[experimental] KCl (adiabatic, Hill average of single-crystal elastic constants, 298 K): Poisson's ratio = 0.28